Values from experiment

ICl (β, shorter of two inequivalent intramolecular bonds, for I-Cl) by measurement -> bond length 2.351 Å
Ni4.6Si2B (I4/mcm, W5Si3 type, for B-B) by measurement -> bond length 2.15 Å
Th6Mn23 (Fm-3m, Th6Mn23 type, for Mn-Mn) by measurement -> bond length 2.55 Å
CaPd(CN)4(H2O)5 (C4 site, uncertainty about 0.05 A, for Pd-C) by measurement -> bond length 1.94 Å
RbF (for Rb-F) by measurement -> bond length 2.826 Å
NiTe (P63/mmc, powder, NiAs type, for Ni-Te) by measurement -> bond length 2.654 Å
Eu2O3 (for Eu-O) by measurement -> bond length 2.345 Å
KMnF4(H2O) (Mn to water oxygen, for Mn-O, 1.5 K) by measurement -> bond length 2.156 Å
Cs3H(SeO4)2 (R-3m, phase I, three shorter bonds of the selenate tetrahedron, for Se-O, 470 K) by measurement -> bond length 1.66 Å
TiO2 (Pbca, brookite, Ti-O(Ic) bond, for Ti-O, 698 K) by measurement -> bond length 2.003 Å
U (Cmcm, α, for U-U) by measurement -> bond length 2.8 Å
Cs11O3 (P21/c, mean, Cs coordinated by three O, for Cs-O) by measurement -> bond length 2.92 Å
Hg2I2 (low accuracy, for Hg-Hg) by measurement -> bond length 2.69 Å
In2O3 (R-3c, corundum, mean M-O distance, six-coordinate metal, for In-O) by measurement -> bond length 2.16 Å
InS (for In-In) by measurement -> bond length 2.82 Å
MgAg (Pm-3m, CsCl type, for Mg-Ag) by measurement -> bond length 2.85 Å